Researchers measured Ni3Al (Pm-3m, L1_2 (Cu3Au type)) and found that its elastic constant C44 is 118 GPa.

When V (Im-3m, bcc, adiabatic, 300 K) is measured, the elastic constant C44 is 43 GPa.

Researchers measured MgCO3 (R-3c, magnesite) and found that its elastic constant C44 is 54.8 GPa.

When Sb (295 K) is measured, the elastic constant C44 is 39.3 GPa.

When Pd is measured, the elastic constant C44 is 71.2 GPa.

When Na (90 K) is measured, the elastic constant C44 is 6.18 GPa.

When CaSO4 (anhydrite, 298 K) is measured, the elastic constant C44 is 33 GPa.

Researchers measured Rb (298 K) and found that its elastic constant C44 is 1.6 GPa.

Researchers measured UCd11 and found that its elastic constant C44 is 32 GPa.

When CaO (Fm-3m, lime, 298 K) is measured, the elastic constant C44 is 80.03 GPa.

When Mg1.82Fe0.18SiO4 (olivine, 298 K) is measured, the elastic constant C44 is 63.5 GPa.

Researchers measured Mo (Im-3m, bcc, 300 K) and found that its elastic constant C44 is 109.5 GPa.

Researchers measured Cu0.9585Ga0.0415 and found that its elastic constant C44 is 74.1 GPa.

When RbI (cubic, 300 K) is measured, the elastic constant C44 is 2.78 GPa.

When Na2SO4 (thenardite, 298 K) is measured, the elastic constant C44 is 14.8 GPa.

Researchers measured CaCO3 (calcite, 298 K) and found that its elastic constant C44 is 34.2 GPa.

When KCl (298 K) is measured, the elastic constant C44 is 6.34 GPa.

Researchers measured NaBr (Fm-3m, NaCl type, adiabatic, 298 K) and found that its elastic constant C44 is 10.15 GPa.

Researchers measured C (cubic) and found that its elastic constant C44 is 576 GPa.

Researchers measured (ZrO2)0.8891(Y2O3)0.1109 (cubic, 473 K) and found that its elastic constant C44 is 57.7 GPa.

When Si (cubic) is measured, the elastic constant C44 is 80 GPa.

Researchers measured ZrC (cubic, 300 K) and found that its elastic constant C44 is 146.4 GPa.

When Co (P63/mmc, hcp, 298 K) is measured, the elastic constant C44 is 75.5 GPa.

Researchers measured Sc and found that its elastic constant C44 is 27.7 GPa.